Reported measurements

[experimental] CaFeSi2O6 (at 589 nm, hedenbergite, average for natural mineral, middle principal value): refractive index = 1.7
[experimental] (NH4)3H(SO4)2 (at 589 nm, middle principal value): refractive index = 1.5
[experimental] Ca2.627Mn2.778Fe0.519Al0.086Si5.973O18 (at 589 nm, bustamite, middle principal value): refractive index = 1.7
[experimental] MgF2 (ceramic, at 1.2e+06 nm): refractive index = 2.2
[experimental] Be4Si2O7(OH)2 (Cmc21, at 589 nm, bertrandite, middle principal value): refractive index = 1.6
[experimental] NaCa6Al9Si13O46(H2O)20 (at 589 nm, roggianite, along c): refractive index = 1.5
[experimental] Na2Mg(SO4)2(H2O)4 (at 589 nm, blödite, middle principal value): refractive index = 1.5
[experimental] BeAl2O4 (at 589 nm, chrysoberyl, natural alexandrite, Burma, least principal value): refractive index = 1.7